Values from experiment

Researchers measured CdTiO3 (perovskite, isotropic aggregate) and found that its transverse speed of sound is 4 km/s. When InP (F-43m, zincblende, along [100]) is measured, the transverse speed of sound is 3 km/s. Researchers measured K (slow shear wave, zero magnetic field, along [110]) and found that its transverse speed of sound is 0.7 km/s. Researchers measured YBa2Cu3O7 (ceramic, orthorhombic, sinter-forged, textured, 98% dense, polarised in ab plane, 8.5 MHz, in the basal plane) and found that its transverse speed of sound is 2.7 km/s. When Ca10Mg2Al4Si9O34(OH)4 (idocrase) is measured, the transverse speed of sound is 4 km/s. When EuF2 (Fm-3m, fluorite, Hill average, 300 K) is measured, the transverse speed of sound is 2.2 km/s. When InSb (F-43m, zincblende, along [100]) is measured, the transverse speed of sound is 2.3 km/s. Researchers measured BaO (Fm-3m, rock salt, adiabatic, Hill average of single-crystal constants, 298 K) and found that its transverse speed of sound is 2.4 km/s. Researchers measured CaGeO3 (perovskite, isotropic aggregate) and found that its transverse speed of sound is 4.6 km/s. Researchers measured LiNbO3 (piezoelectrically stiffened (constant D), along 163° rotated Y cut) and found that its transverse speed of sound is 4.4 km/s. When Sr(NO3)2 (polarised along [1-10], along [110], 293 K) is measured, the transverse speed of sound is 2.1 km/s. When TlSr2Ca0.5Pr0.5Cu2O7 (ceramic, 1212, corrected for porosity, at 10 MHz, minor 1201 phase present, 80 K) is measured, the transverse speed of sound is 2 km/s.